When HgBa2CaCu2O6 (film, Hg-1212, highest value for epitaxial films made by cation exchange) is measured, the superconducting temperature is 124 K.

When FeSe (approximate value) is measured, the superconducting temperature is 9 K.

When Nb3Ge (Pm-3n, Cr3Si type, Nb-rich phase boundary, off stoichiometry) is measured, the superconducting temperature is 4.9 K.

Researchers measured Nb0.92Sn0.08 (Nb-base solid solution) and found that its superconducting temperature is 5.6 K.

When Nb3Sn (Pm-3n, A15) is measured, the superconducting temperature is 18.04 K.

Researchers measured Nb3Sn (Pm-3n, film, A15, heavily damaged by 2 MeV 4He irradiation to saturation) and found that its superconducting temperature is 2.95 K.

Researchers measured ErNi2B2C (I4/mmm, LuNi2B2C type) and found that its superconducting temperature is 10.5 K.

Researchers measured B6Th and found that its superconducting temperature is 0.74 K.

Researchers measured K2Ba6Si46 (Pm-3n, type I clathrate) and found that its superconducting temperature is 4 K.

Researchers measured YBa2Cu3O7 (approximate; slightly oxygen-deficient, O7-delta) and found that its superconducting temperature is 93 K.

When Nb3Al (zero field) is measured, the superconducting temperature is 18.7 K.

Researchers measured V3Ge (Pm-3n, A15, layer formed by diffusion reaction in V/Cu-Ge composite conductor) and found that its superconducting temperature is 7 K.

When (Cu0.5C0.5)2Ba3Ca4Cu5O15 (P4/mmm, highest Tc, approximate) is measured, the superconducting temperature is 110 K.

When TlSrLaCuO5 (1201) is measured, the superconducting temperature is 40 K.

When U (α) is measured, the superconducting temperature is 0.2 K.

When UPd2Al3 (nominal melt composition UPd2.02Al3.03) is measured, the superconducting temperature is 1.9 K.